Reported measurements

formula & method & unit cell \\
\hline
HgBa2Ca3Cu4O10 (Hg-1234, annealed in 2000 bar oxygen at 300 C, optimally doped) & experiment & a = 3.85 Å, c = 19.01 Å \\
LiAlO2 (β (high-pressure form, monoclinic)) & experiment & a = 8.15 Å, b = 7.94 Å, c = 6.3 Å \\
PbU4O13(H2O)4 (fourmarierite) & experiment & a = 14 Å, b = 16.47 Å, c = 14.39 Å \\
Th (Im-3m, bcc (W type), phase stable above 1360 C) & experiment & a = 4.11 Å \\
K2HgNi(NO2)6 (J2_1 or related) & experiment & a = 10.31 Å \\
BaTiO3 (tetragonal, between 5 and 120 C) & experiment & a = 4 Å, c = 4.03 Å \\
LaAlO3 (rhombohedral, hexagonal cell) & experiment & a = 5.37 Å, c = 13.11 Å \\
Pu2Co (Fe2P type, Pu-rich limit) & experiment & a = 7.9 Å, c = 3.55 Å \\
CaAl2Si2O7(OH)2(H2O) (lawsonite) & experiment & a = 8.78 Å, b = 5.85 Å, c = 13.13 Å \\
HoFeO3 (powder, orthorhombic perovskite, Pbnm setting) & experiment & a = 5.28 Å, b = 5.59 Å, c = 7.62 Å \\
Ca14Si24O58(OH)8(H2O)2 (P-3, truscottite) & experiment & a = 9.73 Å, c = 18.83 Å \\
NiCrF6 (R-3c, VF3 type) & experiment & c = 13.26 Å \\
Ca(B(OH)4)2(H2O)2 (hexahydroborite) & experiment & a = 8.01 Å, b = 8.01 Å, c = 6.65 Å \\
Tl6Pb144As246S516 (incomsartorite) & experiment & a = 45.99 Å, b = 7.88 Å, c = 58.67 Å \\
Cu26Ta2Sn6S32 (polycrystal, cubic, hot-pressed sintered compact) & experiment & a = 10.89 Å \\
Sr1.5La0.5MnO4 (I4/mmm, powder, K2NiF4 type, 300 K) & experiment & a = 3.87 Å, c = 12.45 Å \\
La0.8Rh4P12 (Im-3, filled skutterudite) & experiment & a = 8.08 Å \\
In2Se3 (R-3m, α (rhombohedral, R)) & experiment & a = 4.03 Å, c = 28.76 Å \\
TiAl3 (I4/mmm, D0_22, larger face-centred cell, not the standard body-centred cell) & experiment & a = 5.44 Å \\
Cs2AgAuCl6 (I4/mmm, tetragonal perovskite superlattice) & experiment & a = 7.38 Å, c = 11.01 Å \\
Zn2SnO4 (Fd-3m, spinel) & experiment & a = 8.7 Å \\
Si3N4 (hexagonal) & experiment & a = 7.75 Å \\
PbFe6(SO4)4(OH)12 (plumbojarosite, natural, 1.2 wt % P2O5) & experiment & a = 7.31 Å \\
GeTe (rhombohedrally distorted NaCl type) & experiment & a = 4.19 Å, c = 10.6 Å \\